Measured properties

Task: give the experimental result for AlP (F-43m, zincblende).
Answer: Knoop hardness 5.5 GPa

Q: What Knoop hardness has been measured for SiC (approximate, 1.96 N load)?
A: 25 GPa.

Q: What Knoop hardness has been measured for ZnO (P63mc, wurtzite)?
A: 2 GPa.

Q: What Knoop hardness has been measured for Y3Al5O12 (ceramic)?
A: 13.5 GPa.

Q: What Knoop hardness has been measured for Si?
A: 11 GPa.

Task: give the experimental result for GeO2 (amorphous).
Answer: Knoop hardness 2.4 GPa

Q: What Knoop hardness has been measured for B4C (ceramic, hot pressed)?
A: 28.4 GPa.